{"formula": "Cu (film, at 1000 nm, thin film deposited in vacuum)", "source": "experimental", "extinction coefficient": 6.272}
{"formula": "TiN0.8C0.2 (at 600 nm)", "source": "experimental", "extinction coefficient": 2.38}
{"formula": "Ge (film, at 161 nm, evaporated)", "source": "experimental", "extinction coefficient": 1.46}
{"formula": "GaSb (at 1550 nm)", "source": "experimental", "extinction coefficient": 0.0867}
{"formula": "KCl (at 58.76 nm)", "source": "experimental", "extinction coefficient": 0.587}
{"formula": "CdS (film, at 400 nm)", "source": "experimental", "extinction coefficient": 0.54}
{"formula": "As50Se50 (amorphous, film, at 632.8 nm, before light exposure)", "source": "experimental", "extinction coefficient": 0.014}
{"formula": "Cr5Si3 (film, at 1549.8 nm, polycrystalline film)", "source": "experimental", "extinction coefficient": 2.669}
{"formula": "Be (at 632.8 nm)", "source": "experimental", "extinction coefficient": 3.19}
{"formula": "C (Fd-3m, at 193 nm, diamond, 298 K)", "source": "experimental", "extinction coefficient": 0.001}
{"formula": "BeO (at 10600 nm)", "source": "experimental", "extinction coefficient": 0.59}
{"formula": "Ni (at 589 nm, 300 K)", "source": "experimental", "extinction coefficient": 3.48}
{"formula": "Fe (at 1240 nm)", "source": "experimental", "extinction coefficient": 4.79}
{"formula": "W (at 10000 nm, 293 K)", "source": "experimental", "extinction coefficient": 41.5}
{"formula": "In0.53Ga0.47As (film, at 1600 nm)", "source": "experimental", "extinction coefficient": 0.098}
{"formula": "ZrO2 (film, at 250 nm)", "source": "experimental", "extinction coefficient": 0.006}
{"formula": "Na (film, at 365 nm, 298 K)", "source": "experimental", "extinction coefficient": 1.44}
{"formula": "CrSi2 (film, at 163.1 nm, polycrystalline film)", "source": "experimental", "extinction coefficient": 1.3}
{"formula": "SiO2 (at 7600 nm, quartz, in the basal plane)", "source": "experimental", "extinction coefficient": 0.03104}
{"formula": "Pd (film, at 616 nm)", "source": "experimental", "extinction coefficient": 4.209}
{"formula": "Pt (at 4762 nm)", "source": "experimental", "extinction coefficient": 20}
{"formula": "MoSi2 (I4/mmm, at 400 nm, C11b, along c)", "source": "experimental", "extinction coefficient": 3.469}
{"formula": "Cu (at 589.3 nm)", "source": "experimental", "extinction coefficient": 2.63}
{"formula": "Mg (at 25.1 nm, near absorption edge, low-absorption side)", "source": "experimental", "extinction coefficient": 0.0075}
{"formula": "In (at 800 nm)", "source": "experimental", "extinction coefficient": 6.69}
{"formula": "Cr (at 512 nm, 298 K)", "source": "experimental", "extinction coefficient": 4.46}
{"formula": "Si (amorphous, at 436 nm)", "source": "experimental", "extinction coefficient": 1.73}
{"formula": "Pt (at 589 nm)", "source": "experimental", "extinction coefficient": 4.26}
{"formula": "Cu (film, at 1611 nm)", "source": "experimental", "extinction coefficient": 11.12}
{"formula": "InP (at 206.6 nm, 300 K)", "source": "experimental", "extinction coefficient": 2.114}
{"formula": "InP (at 221.4 nm, 300 K)", "source": "experimental", "extinction coefficient": 2.3359}
{"formula": "K (film, at 578 nm, evaporated)", "source": "experimental", "extinction coefficient": 1.57}